Pb5(AsO3)3Cl (finnemanite, calculated from X-ray cell) by measurement -> density 7.55 g/cm³
ZrO2 (monoclinic, given as specific gravity) by measurement -> density 5.7 g/cm³
NaAl5O8 (β-alumina (hexagonal)) by measurement -> density 3.3 g/cm³
Pr2Pb(SiSe4)2 (trigonal, X-ray density) by measurement -> density 5.603 g/cm³